Tl3AsS4 exhibits a band gap of 1.8 eV.

E_g(diantimony trisulfide) = 1.7 eV.

Yttrium sesquisulfide exhibits a band gap of 2.58 eV.

How wide is the band gap in CdDy2S4? It's about 2.5 eV.

With a band gap of 1.9 eV, BaMnSnS4 is a semiconductor.

HgGaInS4 is a semiconductor. Its band gap is around 2.41 eV.